Values from experiment

## Mn3O4 (spinel)
Measured results
Curie temperature: 41 K

## (Fe0.25Ni0.75)75P16B6Al3 (amorphous)
Measured results
Curie temperature: 200 K